SiC (F-43m, 3C, 298 K) | measured | static permittivity 9.6